{"formula": "PbTe (Fm-3m, NaCl type, 77 K)", "source": "measured", "electronic permittivity": 36.9}
{"formula": "KBr (4 K)", "source": "measured", "electronic permittivity": 2.34}
{"formula": "RbI", "source": "measured", "electronic permittivity": 2.6}
{"formula": "AgCNO (fulminate)", "source": "measured", "electronic permittivity": 6.8}
{"formula": "LiCl (Fm-3m, NaCl type)", "source": "measured", "electronic permittivity": 2.78}
{"formula": "KTaO3", "source": "measured", "electronic permittivity": 4.592}
{"formula": "CaO (Fm-3m, rock salt)", "source": "measured", "electronic permittivity": 3.4}
{"formula": "Pb0.8Sn0.2Te (Fm-3m, NaCl type, 300 K)", "source": "measured", "electronic permittivity": 38}
{"formula": "GeS (orthorhombic, along b)", "source": "measured", "electronic permittivity": 13}
{"formula": "CdSe", "source": "measured", "electronic permittivity": 6.2}
{"formula": "Te (trigonal, along c)", "source": "measured", "electronic permittivity": 39.5}
{"formula": "KCl (Fm-3m, NaCl type)", "source": "measured", "electronic permittivity": 2.19}